KCl0.402Br0.598 (cubic, derived from single-crystal elastic constants, 298 K) | measured | bulk modulus 16.3 GPa
Ce (adiabatic, 293 K) | measured | bulk modulus 21 GPa
MgO (periclase, derived from measured single-crystal elastic constants) | measured | bulk modulus 162.9 GPa
FeO (Fm-3m, wüstite, isothermal) | measured | bulk modulus 153 GPa
Ce | measured | bulk modulus 18.8 GPa
Mg1.8Fe0.2SiO4 (olivine, isothermal, isotropic average, 300 K) | measured | bulk modulus 128 GPa
B6O | measured | bulk modulus 181 GPa
Ni (Fm-3m, polycrystal, fcc) | measured | bulk modulus 183 GPa
EuS (Fm-3m, cubic) | measured | bulk modulus 56 GPa
Hg2I2 (tetragonal, adiabatic, Hill average of single-crystal elastic constants, 298 K) | measured | bulk modulus 19.79 GPa
MgO | measured | bulk modulus 159.9 GPa
B4C (298 K) | measured | bulk modulus 254 GPa
Fe1.96Mg0.66Mn0.33Ca0.09Al1.96Si3O12 (garnet, adiabatic, 298 K) | measured | bulk modulus 176.8 GPa
Fe0.96O (wüstite, isothermal) | measured | bulk modulus 154 GPa
Fe2SiO4 (Pnma, olivine, from high-pressure experiments) | measured | bulk modulus 119 GPa
Cu (from single-crystal elastic constants) | measured | bulk modulus 139 GPa